Measured properties

When (NH4)2Cd(SO4)2(H2O)6 (at 589 nm, middle principal value) is measured, the refractive index is 1.4887.
Researchers measured PbS (at 589 nm, galena) and found that its refractive index is 3.9.
Researchers measured SbNbO4 (at 589 nm, stibiocolumbite, greatest principal value) and found that its refractive index is 2.46.
When NaCa2Mg5Si7AlO22(OH)2 (at 589 nm, edenite, middle principal value) is measured, the refractive index is 1.613.
Researchers measured As2S3 (amorphous, film, at 473 nm, 298 K) and found that its refractive index is 3.0378.
When C (at 10000 nm, diamond) is measured, the refractive index is 2.38.
Researchers measured ZnS (P63mc, at 589 nm, wurtzite, greatest principal value) and found that its refractive index is 2.378.
When ZnAl2O4 (Fd-3m, at 589 nm, gahnite (spinel), natural mineral) is measured, the refractive index is 1.805.
Researchers measured CaCO3 (R-3c, at 794.8 nm, calcite, relative to air, in the basal plane, 288 K) and found that its refractive index is 1.6489.
When Mn4As(SiO4)3OH (at 589 nm, middle principal value) is measured, the refractive index is 1.751.
Researchers measured KI (at 546.1 nm) and found that its refractive index is 1.6721.
When InAs (at 195.3 nm) is measured, the refractive index is 1.583.
When PbZr0.52Ti0.48O3 (film, polycrystalline sputtered film, nominal target composition) is measured, the refractive index is 2.36.
When CaTiSiO5 (at 589 nm, titanite, least principal value) is measured, the refractive index is 1.9133.
When UO3(H2O) (Pbca, at 589 nm, β, middle principal value) is measured, the refractive index is 1.745.
Researchers measured CaAl2Si4O12(H2O)6 (at 589 nm, chabazite, mean index, natural mineral) and found that its refractive index is 1.488.
Researchers measured MnCl2(H2O)2 (at 589 nm, middle principal value, 293 K) and found that its refractive index is 1.611.
When CdS (at 633 nm, along [100]) is measured, the refractive index is 2.44.
Researchers measured GaP (cubic, point group -43m) and found that its refractive index is 3.31.
Researchers measured KFe(SO4)2(H2O)12 (at 431 nm, alum, relative to air, 280 to 284 K) and found that its refractive index is 1.4961.
Researchers measured ZnO (white pigment) and found that its refractive index is 2.01.
When NaAlSi2O6 (at 589 nm, jadeite, greatest principal value) is measured, the refractive index is 1.67.
Researchers measured KCo(NH3)2(NO2)4 (least principal value) and found that its refractive index is 1.708.
Researchers measured CaMgSi2O6 (at 589 nm, diopside, natural gem material, typical value, least principal value) and found that its refractive index is 1.675.
When SiC (at 435.8 nm, hexagonal, in the basal plane) is measured, the refractive index is 2.7305.
When LiF (at 193 nm, 298 K) is measured, the refractive index is 1.4.
When Y2(MoO4)3 (at 589 nm) is measured, the refractive index is 2.031.
Researchers measured Ca2Al(PO4)2OH (at 589 nm, greatest principal value) and found that its refractive index is 1.696.
When GaAs (at 800 nm) is measured, the refractive index is 3.63.
When LiF (at 199 nm, 293 K) is measured, the refractive index is 1.4402.
When (NH2OH)2H2GeF6(H2O)2 (at 589 nm, monoclinic, least principal value) is measured, the refractive index is 1.418.
When Na2Ca(SO4)2 (at 589 nm, glauberite, middle principal value) is measured, the refractive index is 1.535.